{"formula": "Nb3Al (Pm-3n, Cr3Si type)", "source": "measured", "unit cell": "a = 5.183 Å"}